Measured properties

[experimental] NH4H2PO4 (45° Z-cut): static permittivity = 13.8
[experimental] Si (microwave frequencies): static permittivity = 11.7